Values from experiment

compound & method & core-level binding energy [eV] \\
\hline
La (5p3/2, for La) & experiment & 17.2 \\
CoF3 (2p3/2, for Co) & experiment & 783.2 \\
Bi (4f5/2, for Bi) & experiment & 162 \\
Fe0.35Co0.35Ge0.30 (amorphous, film, 3d, component assigned to Ge-Fe or Ge-Co bonds, for Ge) & experiment & 31.8 \\
Ta2O5 (film, 4f7/2, thin surface oxide on Ta, for Ta) & experiment & 26.5 \\
Ni0.91Pt0.09 (film, 2p, metallic Ni peak, for Ni) & experiment & 852.9 \\
Li2Si2O5 (amorphous, O 1s, bridging oxygen, un-nucleated glass, C 1s at 284.8 eV, for O) & experiment & 531.2 \\
Cu (2p3/2, foil, for Cu) & experiment & 932.5 \\
Th (6s, for Th) & experiment & 41.4 \\
ScP (Fm-3m, NaCl type, 2p3/2, for P) & experiment & 127.7 \\
TeO3 (3d5/2, for Te) & experiment & 576.8 \\
Y0.95Ca0.05MnO3 (2p3/2, C 1s at 284.8 eV, for Ca) & experiment & 347.1 \\
NiO (2p3/2, for Ni) & experiment & 853.8 \\
Nd0.6Sr0.4CoO3 (3p, Co4+ component, for Co) & experiment & 61.6 \\
(Li(H2O)4)2Co(H2O)4Ce(H2O)3(CeMo12O42)(H2O)3 (3d, Ce4+, higher-energy peak, for Ce) & experiment & 905.2 \\
Al2O3 (2p1/2, for Al) & experiment & 75.5 \\